Si (lightly P-doped, 8e14 cm-3, for Co, 1073 K) was studied experimentally, and its solid solubility equals 5.1e+12 per cm³.

As measured, CdTe (Cd pressure 50 Pa, approximate, for Au, 1073 K) is found to have a solid solubility of 2e+19 per cm³.

Si (maximum, for O) was studied experimentally, and its solid solubility equals 2e+18 per cm³.

Si (for Li, 1373 K) was studied experimentally, and its solid solubility equals 6e+19 per cm³.

Si (for As, 1373 K) was studied experimentally, and its solid solubility equals 2e+21 per cm³.

Si (intrinsic Si, for Co, 973 K) was studied experimentally, and its solid solubility equals 2e+11 per cm³.

As measured, Ge (thermal equilibrium, approximate value, for As, 1053 K) is found to have a solid solubility of 2e+20 per cm³.

SiC (6H, from shoulder in hot-implanted Al profile, for Al, 1873 to 2073 K) was studied experimentally, and its solid solubility equals 8.5e+20 per cm³.